Experiments find that MgCO3(H2O)3 has a density of 1.8 g/cm³.

Experiment gives Si3N4 (amorphous, film) a density of 3.11 g/cm³.

Experiments find that Na12Mg7(SO4)13(H2O)15 (R-3, loeweite) has a density of 2.36 g/cm³.

Experiment gives CuS (P63/mmc, covellite, calculated from X-ray cell) a density of 4.602 g/cm³.